Laboratory data

CaHAsO4(H2O) (haidingerite) by measurement -> unit cell a = 6.94 Å, b = 16.15 Å, c = 7.94 Å
Cu2ZnSnSe4 (tetragonal, grown by Bridgman method) by measurement -> unit cell a = 5.69 Å, c = 11.35 Å
Na2NpF6 (hexagonal) by measurement -> unit cell a = 6.07 Å, c = 7.17 Å
CdGa2Te4 (I-4, thiogallate type, along c) by measurement -> unit cell c = 11.79 Å
ZnSiAs2 (I-42d, polycrystal, chalcopyrite, doped with 1-2 wt% Mn) by measurement -> unit cell a = 5.61 Å, c = 10.88 Å
Fe0.7Al0.3 (powder, bcc, mechanically alloyed, nanocrystalline, approximate value, 298 K) by measurement -> unit cell a = 2.91 Å
Fe13Ge8 (P63/mmc, η) by measurement -> unit cell a = 7.98 Å, c = 4.99 Å
CoCr2O4 (spinel) by measurement -> unit cell a = 8.33 Å
Nb2O5 (TT, pseudohexagonal, apparently stabilised by impurities, 298 K) by measurement -> unit cell a = 3.61 Å, c = 3.92 Å
EuCl3(H2O)6 (298 K) by measurement -> unit cell c = 7.99 Å
Tb2Ir3Ge5 (U2Co3Si5 type) by measurement -> unit cell a = 10.12 Å
Ti0.507Co0.493 (cubic TiCo) by measurement -> unit cell a = 3 Å
Mo5Si3 (I4/mcm, W5Si3 type) by measurement -> unit cell a = 9.64 Å, c = 4.91 Å
CdSO4(H2O) by measurement -> unit cell a = 7.6 Å, c = 8.18 Å
Cs (Im-3m, bcc) by measurement -> unit cell a = 6.06 Å
VC0.88 (Fm-3m, NaCl type, carbon-saturated carbide) by measurement -> unit cell a = 4.16 Å
Yb2Ni3B6 (298 K) by measurement -> unit cell a = 7.62 Å
Al(OH)3 (gibbsite, triclinic) by measurement -> unit cell a = 17.33 Å, b = 10.08 Å, c = 9.73 Å
K4Th(SO4)4(H2O)2 (triclinic) by measurement -> unit cell a = 10.1 Å, b = 16.75 Å, c = 9.76 Å
B (tetragonal boron-I, needle-like crystals) by measurement -> unit cell a = 8.74 Å, c = 5.07 Å
(NH4)3MoO3F3 by measurement -> unit cell a = 9.12 Å
NbS2 (R3m, 3R) by measurement -> unit cell a = 3.33 Å, c = 17.81 Å
Cu2(OH)3Cl (botallackite type) by measurement -> unit cell a = 5.64 Å
AmCoGa5 (P4/mmm, HoCoGa5 type) by measurement -> unit cell a = 4.24 Å, c = 6.83 Å
CsVI3 (P63/mmc, CsNiCl3 type) by measurement -> unit cell a = 8.1 Å, c = 6.77 Å
CuK2(PO3)4 by measurement -> unit cell a = 10.94 Å, b = 12.25 Å, c = 7.9 Å
Pb0.95Sr0.05Mn0.5Ta0.5O3 (perovskite, pseudocubic cell) by measurement -> unit cell a = 4.01 Å
InFeZnO4 (R-3m, (1,1)-type) by measurement -> unit cell a = 3.32 Å
InAsF6 (rhombohedral) by measurement -> unit cell a = 7.58 Å, c = 7.9 Å
Sr0.9La0.1TiO3 (Pm-3m, ceramic, cubic SrTiO3 type, as-sintered in Ar-H2) by measurement -> unit cell a = 3.9 Å
Pd9Se8 (primitive cubic) by measurement -> unit cell a = 10.64 Å
Li2SO4(H2O) (monoclinic) by measurement -> unit cell a = 5.43 Å, b = 4.83 Å, c = 8.14 Å